Values from experiment

Q: What microindentation hardness has been measured for YB6 (Pm-3m, CaB6 type)?
A: 3264 kgf/mm².

Q: What microindentation hardness has been measured for CuAlSe2 (10 and 20 g loads)?
A: 210 kgf/mm².

Task: give the experimental result for VC (cubic).
Answer: microindentation hardness 2800 kgf/mm²

Q: What microindentation hardness has been measured for Al (work-hardened surface layer removed chemically, average of 10)?
A: 19.3 kgf/mm².

Task: give the experimental result for W2B (50 g load).
Answer: microindentation hardness 2420 kgf/mm²

Task: give the experimental result for Cu60Zr40 (amorphous, edge of injection-cast rod).
Answer: microindentation hardness 425 kgf/mm²

Q: What microindentation hardness has been measured for ZrB2 (hexagonal)?
A: 2252 kgf/mm².

Task: give the experimental result for ThB76.
Answer: microindentation hardness 2310 kgf/mm²

Task: give the experimental result for KCl.
Answer: microindentation hardness 10.2 kgf/mm²

Task: give the experimental result for Cd.
Answer: microindentation hardness 20 kgf/mm²

Task: give the experimental result for SiO2 (C2/c, coesite).
Answer: microindentation hardness 1200 kgf/mm²

Task: give the experimental result for U (polycrystal, heat treated, before irradiation).
Answer: microindentation hardness 368 kgf/mm²

Q: What microindentation hardness has been measured for InP?
A: 435 kgf/mm².

Task: give the experimental result for ScB2 (hexagonal).
Answer: microindentation hardness 2630 kgf/mm²

Q: What microindentation hardness has been measured for Mo (film, electrodeposited, fused fluoride bath)?
A: 187 kgf/mm².

Task: give the experimental result for NaMg3Al6(Si6O18)(BO3)3(OH)4 (dravite, mean, natural mineral).
Answer: microindentation hardness 1341 kgf/mm²

Q: What microindentation hardness has been measured for Mg2Si (Fm-3m, CaF2 type, 573 K)?
A: 320 kgf/mm².

Q: What microindentation hardness has been measured for ThSi2 (I41/amd, α)?
A: 1120 kgf/mm².

Task: give the experimental result for MoC (50-200 g load).
Answer: microindentation hardness 1800 kgf/mm²

Q: What microindentation hardness has been measured for Nb (film, deposited at 745 °C, grain size 10 um)?
A: 112 kgf/mm².

Task: give the experimental result for CoSi2 (1273 K).
Answer: microindentation hardness 77 kgf/mm²

Task: give the experimental result for Ni0.4Ag0.6 (film, electrodeposited, supersaturated solid solution).
Answer: microindentation hardness 250 kgf/mm²

Task: give the experimental result for TiN0.79 (load 100 g).
Answer: microindentation hardness 1670 kgf/mm²

Q: What microindentation hardness has been measured for InAs?
A: 380 kgf/mm².

Task: give the experimental result for ZnTe ((110) face, loads of 30 and 100 g).
Answer: microindentation hardness 78 kgf/mm²

Q: What microindentation hardness has been measured for HfBe13 (Fm-3c, NaZn13 type)?
A: 1200 kgf/mm².

Q: What microindentation hardness has been measured for Zn (P63/mmc, hcp, 20 g load, η layer in galvanised coating)?
A: 37 kgf/mm².

Q: What microindentation hardness has been measured for FeZn13 (ζ, 20 g load, layer in galvanised coating)?
A: 270 kgf/mm².

Task: give the experimental result for CrB2 (100 g load).
Answer: microindentation hardness 1800 kgf/mm²

Task: give the experimental result for Al2O3 (ceramic).
Answer: microindentation hardness 2000 kgf/mm²

Task: give the experimental result for MnBe2.
Answer: microindentation hardness 1413 kgf/mm²

Task: give the experimental result for Ta2N (load 50 g).
Answer: microindentation hardness 1220 kgf/mm²